Some typical values of the forbidden gap are 1.8 eV for Tl3SbS3, 3.0 eV for Cs3Sb2Cl9, 0 eV for BaRu4Sb12 and 1.6 eV for Pb3Sb8S15.